When C (Fd-3m, diamond) is measured, the work function is 4.8 eV.